Experimental results

compound & method & formation enthalpy [kJ/mol] \\
\hline
V2C (298 K) & experiment & -146 \\
PbF2 (orthorhombic) & experiment & -677 \\
SbF3 (orthorhombic) & experiment & -907 \\
CoAl (β-brass type, 298 K) & experiment & -110 \\
Na4SiO4 (monoclinic, 298 K) & experiment & -2106 \\
PtBr4 (298 K) & experiment & -140.7 \\
Cs2NpO4 (298.15 K) & experiment & -1788.1 \\
RbF (298 K) & experiment & -549 \\
PbO2 (rutile, 298 K) & experiment & -277 \\
H3PO4 (298 K) & experiment & -1260 \\
Sb4O5Cl2 (298 K) & experiment & -1451.4 \\
CoI2 (CdI2 type) & experiment & -89 \\
Mg2Al3(AlSi5O18)(H2O) (hydrous cordierite, 298.15 K) & experiment & -9437.7 \\
Au2P3 (one of two discordant reported values) & experiment & -97.5 \\
H2O (ice, 298 K) & experiment & -292.72 \\
ZnBr2(H2O)2 (298 K) & experiment & -937 \\
HgO (298 K) & experiment & -90.937 \\
MgC2 (tetragonal, 298 K) & experiment & 75 \\
Cu(NO3)2(H2O)6 (298 K) & experiment & -2110 \\
K2S (298 K) & experiment & -380.7 \\
CuTlTe2 (298 K) & experiment & -72.6 \\
CsAl(SO4)2(H2O)12 (298.15 K) & experiment & -6063 \\
LiNO3 (hexagonal, 298 K) & experiment & -483.2 \\
TiO2 (tetragonal (β), 298 K) & experiment & -938 \\
Pd2MnGa (Fm-3m, L21) & experiment & -218 \\
H2MoO4 (white form) & experiment & -1046 \\
BaS (293 K) & experiment & -465 \\
SrZrO3 (298 K) & experiment & -1767.3 \\
GaSb (ZnS type, 298 K) & experiment & -41.7 \\
Ta2O5 (orthorhombic) & experiment & -2048 \\
LiCN & experiment & -121 \\
LiNH2 (I-4, tetragonal, 298 K) & experiment & -182 \\